By experiment, one obtains for CsBr (300 K) a thermal conductivity of 0.85 W/(m K). Measurements on Al2O3 (ceramic, α, sintered, 273 K) yield a thermal conductivity of 35 W/(m K). By experiment, one obtains for Lu3Al5O12 (Ia-3d, garnet, undoped, 298 K) a thermal conductivity of 8.3 W/(m K). By experiment, one obtains for Al (A5L conductor grade, 310 K) a thermal conductivity of 204 W/(m K). By experiment, one obtains for Bi (purest, 173 K) a thermal conductivity of 13 W/(m K). Measurements on Pb0.5In0.5 (273 K) yield a thermal conductivity of 20.2 W/(m K). Measurements on Al2O3 (polycrystal, 1000 K) yield a thermal conductivity of 7.85 W/(m K). Measurements on Ba (smoothed by polynomial fit in temperature, 298 K) yield a thermal conductivity of 18.39 W/(m K). By experiment, one obtains for ZrO2 (ceramic, sintered, 0% porosity, 400 K) a thermal conductivity of 1.7 W/(m K). Measurements on Pt0.899Ir0.101 (composition converted from wt%, 273 K) yield a thermal conductivity of 30.9 W/(m K). By experiment, one obtains for SiC (ceramic, α, dense sintered with small B/C additions, approximate, 673 K) a thermal conductivity of 77 W/(m K). Measurements on BN (hexagonal (α-BN), along c) yield a thermal conductivity of 2.9 W/(m K).